Laboratory data

- Y2W3O12 (film, orthorhombic, polycrystalline film on quartz substrate, 373 to 873 K): volume thermal expansion coefficient (experimental) -28 10⁻⁶/K
- CaCO3 (aragonite, 293 to 673 K): volume thermal expansion coefficient (experimental) 65 10⁻⁶/K